Experimental results

compound	unit cell (experimental)
Sr (Im-3m, γ, bcc, high-temperature phase, stable above 813 K)	a = 4.85 Å
KAlSi3O8 (triclinic K-feldspar, diagenetic, natural)	a = 8.573 Å
Ta2Si (I4/mcm, CuAl2 type)	a = 6.157 Å, c = 5.04 Å
BaCl2(H2O)	a = 4.51 Å, b = 9.02 Å
NH3 (P213, cubic, 77 K)	a = 5.084 Å
Be (hexagonal)	a = 2.285 Å, c = 3.585 Å
Bi2Sr2Ca2Cu3O10 (tetragonal Bi-2223, optimum oxygen content)	a = 5.4 Å, c = 37 Å
VN (cubic, 298 K)	a = 4.12 Å
(La0.9Ba0.1)2CuO4 (I4/mmm, K2NiF4 type, tetragonal)	a = 3.791 Å, c = 13.35 Å
NOUF7 (pseudo-cubic, pseudo-cubic cell)	a = 5.29 Å
Pd2InP (film, cubic, formed by annealing Pd layer on InP)	a = 8.3 Å
U (polycrystal, α, 107 K)	a = 2.84 Å, b = 5.865 Å, c = 4.94 Å
SnO2 (P42/mnm, cassiterite)	a = 4.718 Å, c = 3.161 Å
TlBa2Ca4Cu5O13 (tetragonal)	c = 22.3 Å
CuPbAsS3 (seligmannite, cell in Pn21m setting)	a = 8.08 Å, b = 8.75 Å, c = 7.65 Å
Cu2ZnSiSe4 (orthorhombic)	a = 7.823 Å